Band gap
- Cu₂SiS₃: 2.56 eV
- silicon diselenide: 2.4 eV
- SiSn₂S₄: 2.0 eV
- Na₄MgSi₂Se₆: 2.85 eV
- osmium monosilicide: 0.34 eV
- Y6Si2.5S14: 2.4 eV